{"formula": "BiIO (tetragonal, 298 K)", "source": "measured", "density [g/cm³]": 7.922}